Experimental results

## Pb5Cu2(SO4)3(SeO3)(OH)6 (viskontite)
Experimental results
unit cell: a = 20.627 Å, b = 7.204 Å, c = 6.522 Å

## K2B4O7 (triclinic)
Experimental results
unit cell: a = 6.484 Å

## Mg3Ag (hexagonal)
Experimental results
unit cell: a = 4.93 Å, c = 7.81 Å

## SmPd3S4 (Pm-3n, powder, NaPt3O4 type)
Experimental results
unit cell: a = 6.669 Å

## Fe3Pt (Pm-3m, L1_2, ordered, below 850 C)
Experimental results
unit cell: a = 3.73 Å

## GaS (P63/mmc, hexagonal)
Experimental results
unit cell: c = 15.5 Å

## Sr3Al12Ce10Si18O18N36 (cubic)
Experimental results
unit cell: a = 13.382 Å

## Ba2SnSi2O7S (tetragonal)
Experimental results
unit cell: c = 5.468 Å

## BaFe2TiSi2O9 (bafertisite)
Experimental results
unit cell: a = 10.98 Å, b = 6.8 Å, c = 5.36 Å

## Mg5(SiO4)2F2 (chondrodite)
Experimental results
unit cell: a = 7.89 Å, b = 4.743 Å, c = 10.29 Å

## Na8Ga6Si6O24(OH)2(H2O)6 (P-43n, powder, sodalite type)
Experimental results
unit cell: a = 8.856 Å

## Pr (ABAC hexagonal, 298 K)
Experimental results
unit cell: a = 3.67 Å

## Zr0.83Ce0.17O2 (P42/nmc, polycrystal, tetragonal, nominal composition, surface layer, 298 K)
Experimental results
unit cell: a = 3.644 Å, c = 5.244 Å

## ThSiO4 (huttonite (monazite group))
Experimental results
unit cell: a = 6.8 Å, b = 6.96 Å, c = 6.54 Å

## UGe3 (Pm-3m, Cu3Au type)
Experimental results
unit cell: a = 4.196 Å

## UAu2Si2 (I4/mmm, ThCr2Si2 type, annealed at 500 C)
Experimental results
unit cell: a = 4.229 Å, c = 10.25 Å

## CeB6 (Pm-3m, CaB6 type (D21))
Experimental results
unit cell: a = 4.14 Å

## Rh2S3 (orthorhombic)
Experimental results
unit cell: a = 8.462 Å, b = 5.985 Å, c = 6.138 Å

## MnGa2S4 (α)
Experimental results
unit cell: b = 22.75 Å, c = 6.46 Å

## Ag2HgI4 (β)
Experimental results
unit cell: a = 6.304 Å, c = 12.608 Å

## Cr0.7Zr0.2S (hexagonal Cr1-xS type, inclusion in steel, microprobe composition)
Experimental results
unit cell: a = 3.507 Å, c = 5.886 Å

## WAl12 (Im-3, WAl12 type)
Experimental results
unit cell: a = 7.58 Å

## SnAs (cubic)
Experimental results
unit cell: a = 5.692 Å

## Pr3Ga5O12 (Ia-3d, garnet)
Experimental results
unit cell: a = 12.57 Å